W ((100) face, β2 state, for D2, 78 K) by measurement -> heat of adsorption 32.6 kcal/mol